The valence and conduction bands of CuTe2Cl are separated by 1.2 eV. Eg(Cs2AgTlCl6) = 1.96 eV.